[experimental] Be13U (cF112): unit cell = a = 10.25 Å
[experimental] AgPb46As26Sb23S120 (polloneite, monoclinic): unit cell = a = 8.413 Å, b = 25.901 Å, c = 23.817 Å